{"formula": "B (R-3m, polycrystal, beta-rhombohedral, short-wavelength side of the 21 um absorption band)", "source": "measured", "electronic permittivity": 8.4}
{"formula": "ZnO (P63mc, wurtzite, from Sellmeier fit to measured index, along c, 298 K)", "source": "measured", "electronic permittivity": 3.72}